compound	electron mobility (experimental) [m²/(V s)]
InSb (film, n-type, 3 um MOCVD film on GaAs(100), at 0.1 T, Hall, 240 K)	5.1
Hg0.7Cd0.3Te (film, 3.5e+15 carriers per cm³, n-type epitaxial layer, Hall, 40 K)	2.3